[measured] SbSI (paraelectric phase I, listed as constant-D stiffness, paraelectric phase, 295 K): elastic constant C44 = 22.1 GPa
[measured] AlSb (300 K): elastic constant C44 = 41.5 GPa
[measured] Al2O3 (trigonal, 300 K): elastic constant C44 = 147.39 GPa
[measured] LiAlSi2O6 (spodumene, 298 K): elastic constant C44 = 70.1 GPa
[measured] RbMnF3 (300 K): elastic constant C44 = 31.93 GPa
[measured] PbSe (cubic, 298 K): elastic constant C44 = 15.9 GPa
[measured] Ag (Fm-3m, fcc): elastic constant C44 = 45.5 GPa
[measured] Ti0.6821Nb0.2460Ta0.0361Zr0.0358 (Im-3m, β (bcc), composition converted from wt%): elastic constant C44 = 33.2 GPa